Reported measurements

Q: What ordered moment has been measured for V2O3 (monoclinic, low-temperature antiferromagnetic insulating phase, for V)?
A: 1.2 μB.

Task: give the experimental result for NiMnO3 (for Mn).
Answer: ordered moment 2.2 μB